Laboratory data

composition	Vickers hardness (lab-measured) [kgf/mm²]
Ti (commercial purity)	182
Pt0.9802Au0.0198 (polycrystal, solution treated and water quenched)	86
Ti (commercial purity, annealed)	200
Al2O3	2000
Ag (as-cast)	42
CrB2	1800
Co16Fe28Ni28Cr28 (polycrystal, fcc, base metal before friction stir welding, approximate)	150
Sn (average microhardness)	9